Reported measurements

By experiment, one obtains for EuO (Fm-3m, halite, calculated from molar volume) a density of 8.2 g/cm³.

Measurements on Si3N4 (β, hexagonal, theoretical density) yield a density of 3.2 g/cm³.

By experiment, one obtains for PoO2 (cubic, 298 K) a density of 8.9 g/cm³.

By experiment, one obtains for HgGa2Te4 (defect chalcopyrite or defect stannite, 298 K) a density of 6.4 g/cm³.

Measurements on NaMg3Al6B3Si6O27(OH)4 (R3m, dravite, calculated from unit cell) yield a density of 3 g/cm³.

Measurements on NiSe (makinenite (γ)) yield a density of 7.2 g/cm³.

Measurements on FeS2 (Pa-3, pyrite, printed as specific gravity) yield a density of 5 g/cm³.

By experiment, one obtains for SrSO4 (α, rhombic, 293 K) a density of 4 g/cm³.

Measurements on NiSi2 (Fm-3m, cubic) yield a density of 4.9 g/cm³.

By experiment, one obtains for BaSO4 (barite) a density of 4.5 g/cm³.

By experiment, one obtains for B4C a density of 2.6 g/cm³.

By experiment, one obtains for CrO3 (orthorhombic) a density of 2.8 g/cm³.

Measurements on Al2SiO4F2 (topaz) yield a density of 3.6 g/cm³.

Measurements on Yb (P63/mmc, hcp (α), 296 K) yield a density of 6.9 g/cm³.

Measurements on BaNi2Fe16O27 (W-type hexagonal ferrite) yield a density of 5.3 g/cm³.

Measurements on GeBi6Te10 (trigonal, calculated from lattice parameters) yield a density of 7.8 g/cm³.

Measurements on HfN (cubic, theoretical (X-ray) density) yield a density of 14 g/cm³.

Measurements on C0.56H0.42 (amorphous, film, hydrogenated amorphous carbon, PECVD at 400 C, low ion energy; composition in atomic fractions, 2% unassigned) yield a density of 1.2 g/cm³.

By experiment, one obtains for Cs2Nb6TiO18 (P-3m1, powder) a density of 4.8 g/cm³.

Measurements on Ni0.949V0.051 (polycrystal, 293 K) yield a density of 8.9 g/cm³.

By experiment, one obtains for Mg3Si2O5(OH)4 (chrysotile, calculated from X-ray cell) a density of 2.6 g/cm³.

Measurements on NH4Co(NH3)2(NO2)4 yield a density of 1.9 g/cm³.

By experiment, one obtains for Ag3AsS3 (R3c, proustite) a density of 5.6 g/cm³.

Measurements on Be3Al2Si6O18 (beryl, natural gem, 298 K) yield a density of 2.7 g/cm³.

By experiment, one obtains for Pd5As2 (polycrystal) a density of 11 g/cm³.

By experiment, one obtains for YAlO3 (orthorhombic distorted perovskite) a density of 5.3 g/cm³.

Measurements on SiO2 (amorphous, fused silica, fibre, given as relative density) yield a density of 2.2 g/cm³.

By experiment, one obtains for SrTiO3 (given as specific gravity) a density of 5.1 g/cm³.

Measurements on Ca3La2Sn3S12 (hexagonal, calculated from X-ray cell) yield a density of 4.1 g/cm³.

Measurements on NaNO3 (soda-niter) yield a density of 2.2 g/cm³.